In the laboratory, Mo (isothermal, 293 K) shows an elastic constant C12 of 176 GPa.

According to lab measurements, Al5SiO9.5 (mullite, 298 K) has an elastic constant C12 of 105 GPa.

In the laboratory, Mg1.8Fe0.2SiO4 (olivine, 1100 K) shows an elastic constant C12 of 60 GPa.

In the laboratory, Ni (magnetically saturated) shows an elastic constant C12 of 160 GPa.

According to lab measurements, NaF (Fm-3m, NaCl type, adiabatic, 300 K) has an elastic constant C12 of 24 GPa.

In the laboratory, InSb (F-43m, zincblende, 298 K) shows an elastic constant C12 of 37 GPa.

According to lab measurements, LiNbO3 (trigonal 3m, 298 K) has an elastic constant C12 of 57 GPa.

In the laboratory, BaB2O4 (β (trigonal), 298 K) shows an elastic constant C12 of 60 GPa.

According to lab measurements, TiN (cubic) has an elastic constant C12 of 171 GPa.

In the laboratory, GaAs (zincblende, 300 K) shows an elastic constant C12 of 54 GPa.

According to lab measurements, Cu has an elastic constant C12 of 115 GPa.

According to lab measurements, NH4Br (solid, 300 K) has an elastic constant C12 of 7.8 GPa.

According to lab measurements, CaO (200 K) has an elastic constant C12 of 62 GPa.

According to lab measurements, SrO (Fm-3m, rock salt, 298 K) has an elastic constant C12 of 49 GPa.

In the laboratory, TiO2 (P42/mnm, rutile, 573 K) shows an elastic constant C12 of 162 GPa.

According to lab measurements, MgAl2O4 (Fd-3m, spinel, adiabatic, 298 K) has an elastic constant C12 of 154 GPa.

In the laboratory, Mg0.94Fe0.06SiO3 (orthorhombic pyroxene, 298 K) shows an elastic constant C12 of 74 GPa.

According to lab measurements, SbSI (paraelectric (phase I), constant electric displacement, 295 K) has an elastic constant C12 of 9.6 GPa.

In the laboratory, Te (trigonal, constant electric field) shows an elastic constant C12 of 8.6 GPa.

In the laboratory, Ho (hexagonal, 298 K) shows an elastic constant C12 of 26 GPa.

In the laboratory, C (Fd-3m, diamond, adiabatic, 298 K) shows an elastic constant C12 of 124 GPa.

In the laboratory, Lu (P63/mmc, hcp, 77.2 K) shows an elastic constant C12 of 32 GPa.

According to lab measurements, Ce (Fm-3m, γ (fcc)) has an elastic constant C12 of 14 GPa.

According to lab measurements, CaLa2S4 (cubic, 298 K) has an elastic constant C12 of 47 GPa.